Experimental results

| composition | hole mass [m_e], measured |
|---|---|
| GaSb (heavy holes) | 0.39 |
| CdTe | 0.72 |
| ZnSe (lightly doped, 300 K) | 0.6 |
| InP (F-43m, zinc blende, heavy holes, 300 K) | 0.64 |
| GaSb (heavy holes) | 0.34 |
| GaP | 0.6 |
| InAs (F-43m, zinc blende, heavy holes) | 0.36 |
| InP (p-type, <111> direction, heavy holes) | 0.6 |
| C (Fd-3m, diamond, averaged over warped energy surface, heavy holes) | 0.663 |
| GaAs (F-43m, zincblende, density-of-states, 300 K) | 0.56 |
| Pb0.50Sn0.50Te (4.5e+20 carriers per cm³, electric susceptibility mass, p-type, 77 K) | 0.385 |
| CuBr (F-43m, zincblende, heavy holes) | 1.5 |